According to lab measurements, Rh (fcc) has a superconducting temperature of 0.0003 K.
According to lab measurements, Mo6Te8 (hR15) has a superconducting temperature of 1.7 K.
According to lab measurements, TiC (Fm-3m, B1 (NaCl), maximum reported, may be off-stoichiometric) has a superconducting temperature of 3.4 K.
In the laboratory, Bi4O4S3 (approximate value) shows a superconducting temperature of 5 K.
According to lab measurements, Bi2Sr2CaCu2O8 (orthorhombic, unspecified oxygen excess delta) has a superconducting temperature of 83 K.
In the laboratory, HgBa2Ca4Cu5O12 (Hg-1245, highest reported, nominal oxygen content) shows a superconducting temperature of 110 K.
In the laboratory, Ti49Nb1V50 (polycrystal, homogenized 1400 C and quenched) shows a superconducting temperature of 7.5 K.
In the laboratory, Pb (zero field) shows a superconducting temperature of 7.2001 K.
In the laboratory, ZrV2 (Fd-3m, C15 Laves) shows a superconducting temperature of 8.5 K.
According to lab measurements, Ba0.85Ir4As12 (Im-3, filled skutterudite, synthesised under high pressure) has a superconducting temperature of 4.8 K.
In the laboratory, Cr3Ru (Pm-3n, Cr3Si type, sintered) shows a superconducting temperature of 3.3 K.
In the laboratory, Ir2La shows a superconducting temperature of 0.48 K.